Measured properties

composition	unit cell (experimental)
PuSb2 (LaSb2 type)	a = 6.19 Å, b = 6.05 Å, c = 17.58 Å
Sn2P2Se6 (monoclinic)	c = 11.706 Å
Cs2PbI2Cl2 (I4/mmm, K2NiF4 type, 293 K)	a = 5.638 Å, c = 18.879 Å
YbPO4 (I41/amd, tetragonal)	a = 6.816 Å, c = 5.966 Å
CeTl (Pm-3m, CsCl type)	a = 3.89 Å
In2Te3 (F-43m, β, sphalerite)	a = 6.158 Å
Pb(UO2)SiO4(H2O) (kasolite)	a = 13.24 Å, b = 6.94 Å, c = 6.7 Å
VAl3 (I4/mmm, D0_22 type, larger face-centred cell)	a = 5.345 Å
BaBiO3 (P-42m, tetragonal)	a = 4.364 Å
GdMn2Si2 (I4/mmm, powder, ThCr2Si2 type)	a = 3.951 Å, c = 10.479 Å
YbB6 (nominal composition, not analysed)	a = 4.147 Å
FeSe (P63/mmc, NiAs type)	a = 3.65 Å, c = 5.99 Å
NaSm3GeS7 (hexagonal, 100 K)	a = 9.937 Å, c = 5.802 Å
K2Pb(SO4)2 (powder, trigonal)	a = 5.497 Å, c = 20.864 Å
Zn0.98Ni0.02O (P63mc, film, wurtzite, nominal Ni content)	a = 3.239 Å, c = 5.189 Å
Cd0.9Zn0.1S (film, hexagonal, nanocrystalline, about 2 nm crystallites, single broad peak, along c)	c = 6.626 Å
Rb2Mo6S6 (P63/m)	a = 8.96 Å
Ca (Fm-3m, fcc, low-temperature form, stable up to 464 C, purity >99.9%)	a = 5.582 Å
ThSi2 (hexagonal)	a = 4.136 Å, c = 4.126 Å
Sm(PO3)3 (monoclinic C-form, Ic setting)	a = 11.245 Å, b = 19.86 Å, c = 9.957 Å
YPO4 (I41/amd, zircon)	a = 6.882 Å, c = 6.018 Å
Ce3Si2	a = 7.79 Å, c = 4.36 Å
YbNi (FeB type)	a = 6.938 Å, b = 4.083 Å, c = 5.389 Å
Fe1.068Te (P4/nmm, tetragonal, 80 K)	a = 3.812 Å, c = 6.252 Å
Y3Ba8Cu5O18 (tetragonal)	a = 5.78 Å, c = 8.01 Å
KBaCaTiZrNbO9 (perovskite, pseudocubic cell)	a = 4.07 Å
Ni(OH)2 (powder, β, commercial battery powder, possibly lightly doped, 298 K)	a = 3.108 Å
Mg7Si3O12F2 (fluor-humite)	a = 10.243 Å, b = 20.72 Å, c = 4.735 Å
NaCr(SiO3)2 (ureyite, clinopyroxene)	a = 9.58 Å, b = 8.72 Å, c = 5.26 Å
S8O	a = 13.197 Å, b = 7.973 Å, c = 8.096 Å
Fe (Im-3m, β (bcc), 99.46% iron, 1133 K)	a = 2.904 Å
Ca6Al2(SO4)3(OH)12(H2O)26 (ettringite)	a = 11.229 Å, c = 21.478 Å